CaCO3 (from sum of reaction enthalpies, 298 K) by measurement -> formation enthalpy -288.4 kcal/mol
MnSO4(H2O) (298 K) by measurement -> formation enthalpy -329.2 kcal/mol
BaI2(H2O) (298 K) by measurement -> formation enthalpy -219.7 kcal/mol
W2O5 (298 K) by measurement -> formation enthalpy -337.9 kcal/mol
K3AlF6 (298 K) by measurement -> formation enthalpy -795 kcal/mol
ErCl3 (298 K) by measurement -> formation enthalpy -231.8 kcal/mol
PH4Br (relative to white phosphorus) by measurement -> formation enthalpy -29.5 kcal/mol
BaCN2 (298 K) by measurement -> formation enthalpy -63.6 kcal/mol